Reported measurements

## CdRbP3O9
Experimental results
melting point: 1024 K

## (NH3)2(H2O) (solid)
Experimental results
melting point: 194.32 K

## ThCl4 (β)
Experimental results
melting point: 1042 K

## Na (freezing point, IPTS-68 scale)
Experimental results
melting point: 370.97 K